Values from experiment

Na (273 K) | measured | heat capacity 27.57 J/(mol K)
V (Im-3m, bcc, mean over 0-100 C, 273 to 373 K) | measured | heat capacity 25.4 J/(mol K)
As (α, 298 K) | measured | heat capacity 24.6 J/(mol K)
ThO2 (298 K) | measured | heat capacity 62.33 J/(mol K)
TiH1.607 (298.15 K) | measured | heat capacity 31 J/(mol K)
Si (lightly doped, 300 K) | measured | heat capacity 20.1 J/(mol K)
La (hexagonal) | measured | heat capacity 27.11 J/(mol K)
Co (mean over temperature range, 288 to 373 K) | measured | heat capacity 25.4 J/(mol K)
Ge (mean over 0-100 C, 273 to 373 K) | measured | heat capacity 22.5 J/(mol K)
Mg (273 K) | measured | heat capacity 24.52 J/(mol K)
Mn (300 K) | measured | heat capacity 26.35 J/(mol K)
Sn (Fd-3m, grey, 298 K) | measured | heat capacity 25.8 J/(mol K)